Laboratory data

- Cu50Y50 (amorphous, metallic glass, at 4.2 K, 4.2 K): resistivity (experimental) 159 μΩ cm